Laboratory data

## MgTiO3 (rhombohedral)
Experimental results
melting point: 1690 °C